Measured properties

composition & method & Vickers hardness [kgf/mm²] \\
\hline
Zr0.92Dy0.08O1.96 (polycrystal, tetragonal, arc-melted, 50 g load, nominal composition) & experiment & 1700 \\
TaN (hexagonal, microhardness) & experiment & 1300 \\